Reported measurements

[measured] SmCl3(H2O)6 (at 589.3 nm, monoclinic, middle principal value): refractive index = 1.578
[measured] Al2SiO5 (at 589 nm, kyanite, greatest principal value): refractive index = 1.731
[measured] CaMnSi2O6 (at 589 nm, johannsenite, least principal value): refractive index = 1.71
[measured] InP (at 4000 nm): refractive index = 3.1
[measured] NiF2 (at 589 nm, along c): refractive index = 1.561
[measured] CdSe (at 1529.5 nm, in the basal plane, 298 K): refractive index = 2.4861
[measured] SiO2 (amorphous, film, at 1550 nm): refractive index = 1.45
[measured] Ca2Mn7Si10O28(OH)2(H2O)5 (at 589 nm, inesite, least principal value): refractive index = 1.618
[measured] In0.2Ga0.8As (at 1300 nm): refractive index = 3.47
[measured] Cs2CoCl4 (least principal value): refractive index = 1.575
[measured] LiF (transparent range, rounded): refractive index = 1.4
[measured] AgInTe2 (I-42d, film, at 650 nm, chalcopyrite): refractive index = 3.3
[measured] SiO2 (amorphous, at 253.7 nm, fused silica): refractive index = 1.5057
[measured] CsI (approximate): refractive index = 1.7
[measured] Al2O3 (at 589.3 nm, 300 K): refractive index = 1.768
[measured] Fe2O3 (at 589 nm, hexagonal, least principal value): refractive index = 2.94